Experiment gives La (hexagonal) a Young's modulus of 37 GPa.
Experiments find that BeO (polycrystal, polycrystal average from single-crystal data, 293 K) has a Young's modulus of 397 GPa.
Experiment gives Al2O3 (R-3c, sapphire) a Young's modulus of 380 GPa.
Experiment gives Ni0.51Ti0.49 (polycrystal, austenite, uniaxial loading, strain up to 0.001, 310 K) a Young's modulus of 61.2 GPa.